Values from experiment

GaN (film, acceptor, optical ionization energy, Lucovsky fit, for Mg, 298 K) | measured | defect level below the conduction band 3.15 eV